Reported measurements

compound, source, vacancy formation energy [eV]
Ne (solid), experimental, 0.0207
V, experimental, 2.1